Values from experiment

formula, source, Knoop hardness [kgf/mm²]
"Ge (Fd-3m, (111) face, diamond)", measured, 845
Si3N4, measured, 3486
AgCl, measured, 10
Nb2C (hexagonal), measured, 2100
"C (Fd-3m, diamond)", measured, 8200
As2S3 (amorphous), measured, 100
"Pb (polycrystal, electrodeposited, 99.993% Pb, 5 g load)", measured, 8
"SiO2 (quartz, perpendicular to x and y cuts, 500 g load)", measured, 741
"Al2O3 (sapphire, 298 K)", measured, 2200
SiC (300 K), measured, 3300
"Co (polycrystal, 25 g load, as-received rod, finely twinned)", measured, 294
"U (polycrystal, α, alpha-rolled, transverse specimen, 1000 g load)", measured, 240